Experimental results

compound, source, magnetic order
Dy2PdSi3, measured, antiferromagnetic
"Fe3Si2O8 (laihunite, antiferromagnetic M2 sheets)", measured, antiferromagnetic
"LaBaCo2O5.5 (ordered oxygen-deficient perovskite, weak ferromagnetic-like component persists at low temperature)", measured, antiferromagnetic
"TbAlGe (Cmcm, YAlGe type)", measured, antiferromagnetic
"Fe9S10 (5c pyrrhotite, weak ferrimagnetism superimposed)", measured, antiferromagnetic
Dy2O2S (hexagonal), measured, antiferromagnetic
Cr0.9476Fe0.0423Mn0.0101 (bcc), measured, antiferromagnetic
HoCrO3 (perovskite), measured, antiferromagnetic